Measurements on Na2Se (298.15 K) yield a formation enthalpy of -337.7 kJ/mol.
Measurements on Cr2O3 (R-3c, corundum, 298 K) yield a formation enthalpy of -1134.7 kJ/mol.
Measurements on Re2O7 (orthorhombic, 298 K) yield a formation enthalpy of -1248.5 kJ/mol.
Measurements on SnBr4 yield a formation enthalpy of -386 kJ/mol.
By experiment, one obtains for Sn (Fd-3m, α (grey), 298 K) a formation enthalpy of -2.09 kJ/mol.
By experiment, one obtains for SiC (hexagonal, 298 K) a formation enthalpy of -62.8 kJ/mol.
Measurements on CsClO4 (298 K) yield a formation enthalpy of -443.1 kJ/mol.
Measurements on FeF2 (298 K) yield a formation enthalpy of -711.6 kJ/mol.
By experiment, one obtains for PuC (face-centred cubic, 298 K) a formation enthalpy of -50.2 kJ/mol.
By experiment, one obtains for KClO3 a formation enthalpy of -402 kJ/mol.
By experiment, one obtains for MgO (298 K) a formation enthalpy of -610 kJ/mol.
Measurements on S (monoclinic, relative to orthorhombic sulfur, 298 K) yield a formation enthalpy of 0.36 kJ/mol.
Measurements on Cs2NpO2Cl4 (298.15 K) yield a formation enthalpy of -2056.1 kJ/mol.
By experiment, one obtains for ZrO2 a formation enthalpy of -1079.3 kJ/mol.
By experiment, one obtains for CrO2 (P42/mnm, rutile, 298 K) a formation enthalpy of -597.9 kJ/mol.
By experiment, one obtains for P4O6 (relative to white phosphorus, 298 K) a formation enthalpy of -1640 kJ/mol.